Q: What Vickers hardness has been measured for NaCl (Fm-3m, NaCl structure, bulk value, 200 g load)?
A: 20 kgf/mm².

Q: What Vickers hardness has been measured for LiF?
A: 136 kgf/mm².

Q: What Vickers hardness has been measured for Al2O3 (ceramic)?
A: 1880 kgf/mm².

Task: give the experimental result for TiC0.69 (film, 50 g load).
Answer: Vickers hardness 2780 kgf/mm²